Reported measurements

In the laboratory, Al (film, at 550 nm) shows an extinction coefficient of 6.

In the laboratory, Al (at 600 nm) shows an extinction coefficient of 6.568.